Fe2O3 (R-3c, hematite) | experimental | melting point 1560 °C
MgMoO4 | experimental | melting point 1240 °C
SiC | experimental | melting point 2830 °C
K3Tb(SO4)3 (incongruent) | experimental | melting point 920 °C